Reported measurements

GaN (film, 1.5e+17 carriers per cm³, n-type, HVPE film on sapphire (0001), 300 K) by measurement -> thermal conductivity 1.68 W/(cm K)